compound	Curie temperature (experimental) [K]
SmFe10W2 (I4/mmm, ThMn12 type)	532
Co	1390